Values from experiment

- InP (at 82.6 nm): refractive index (lab-measured) 0.695
- BeAl2O4 (at 589 nm, middle principal value): refractive index (lab-measured) 1.748
- ZnS (F-43m, at 5300 nm, zincblende): refractive index (lab-measured) 2.26
- Al2O3 (amorphous, film, at 700 nm, anodic oxide film on evaporated Al): refractive index (lab-measured) 1.6
- GaP (extrapolated to infinite wavelength): refractive index (lab-measured) 3.02
- H6(PO4)2(H2O)1 (at 589 nm, middle principal value): refractive index (lab-measured) 1.492
- Ca2Al2.895Fe0.105Si3O13H (Pnma, at 589 nm, zoisite, natural, minor impurities, middle principal value): refractive index (lab-measured) 1.699
- Gd2SiO5 (P21/c, at 430 nm, Ce-doped): refractive index (lab-measured) 1.85
- RbClO3 (R3m, at 589 nm, in the basal plane): refractive index (lab-measured) 1.572
- KBr (at 486 nm): refractive index (lab-measured) 1.572
- KAlSi3O8 (C2/m, orthoclase, average index): refractive index (lab-measured) 1.525
- HNaNH4AsO4(H2O)4 (at 589 nm, middle principal value): refractive index (lab-measured) 1.4663
- CaCO3 (R-3c, at 535 nm, calcite, Tl line, in the basal plane): refractive index (lab-measured) 1.6629
- MnF2 (at 632.8 nm, along c): refractive index (lab-measured) 1.506
- Mg3Nd2(NO3)12(H2O)24 (at 486.1 nm, hexagonal, in the basal plane): refractive index (lab-measured) 1.5368
- K2(UO2)2(VO4)2(H2O)3 (at 589 nm, carnotite, single listed index): refractive index (lab-measured) 1.93
- Ba3(PO4)2 (at 589 nm, greatest principal value): refractive index (lab-measured) 1.645
- NaBSi2O6(H2O) (at 589 nm, searlesite, middle principal value): refractive index (lab-measured) 1.531
- Ge (at 10000 nm, approximate value, near 1000 cm-1, 298 K): refractive index (lab-measured) 4
- As2Se3 (amorphous, at 4000 nm): refractive index (lab-measured) 2.796
- CsH2AsO4 (at 694 nm, in the basal plane, 293 K): refractive index (lab-measured) 1.56
- LiNb0.19Ta0.81O3 (at 900 nm, along c, 293 K): refractive index (lab-measured) 2.1553
- Na2SiO3(H2O)9 (at 589 nm, greatest principal value): refractive index (lab-measured) 1.46
- LiNbO3 (typical value, in the basal plane): refractive index (lab-measured) 2.3